Experimental results

When BaAl2O4 (nepheline-type) is measured, the unit cell is a = 5.224 Å, c = 8.792 Å.
Researchers measured SbTaO4 (stibiotantalite) and found that its unit cell is a = 4.92 Å, b = 5.54 Å, c = 11.78 Å.
Researchers measured Ba8Ir0.2Ge43.2 (clathrate type I, subcell, half of supercell a, 298 K) and found that its unit cell is a = 10.739 Å.
Researchers measured Pd18Zn82 (γ, similar to D8_1-3) and found that its unit cell is a = 9.09 Å.
When SnS2 (P3m1, 4H) is measured, the unit cell is a = 3.647 Å, c = 11.811 Å.
When FeMoO4 (β (MnMoO4 type, monoclinic)) is measured, the unit cell is a = 10.29 Å, b = 9.394 Å, c = 7.072 Å.
When PuRu2 (Fd-3m, MgCu2 type) is measured, the unit cell is a = 7.476 Å.
Researchers measured CdSbS2Br (monoclinic) and found that its unit cell is a = 12.938 Å, b = 3.931 Å, c = 9.661 Å.
When MgB2 (polycrystal) is measured, the unit cell is a = 3.087 Å, c = 3.524 Å.
Researchers measured V4C3 (cubic) and found that its unit cell is a = 4.16 Å.
When IrMn3 (Pm-3m, L12 (AuCu3 type)) is measured, the unit cell is a = 3.78 Å.
When Na6Mn2(Al6Si6O24)(SO4)2 (cubic) is measured, the unit cell is a = 8.978 Å.
Researchers measured Ni3S4 (cubic) and found that its unit cell is a = 9.46 Å.
When Mn2.9Ga (I4/mmm, film, D0_22, on SrTiO3 (001)) is measured, the unit cell is c = 7.22 Å.
Researchers measured Fe (δ, bcc, 1698 K) and found that its unit cell is a = 2.93 Å.
Researchers measured YbAs (Fm-3m, NaCl type) and found that its unit cell is a = 5.698 Å.